{"formula": "TbO2 (for Tb)", "source": "measured", "effective paramagnetic moment [μB]": 7.9}
{"formula": "Rh2O3 (from susceptibility, for Rh)", "source": "measured", "effective paramagnetic moment [μB]": 0.4}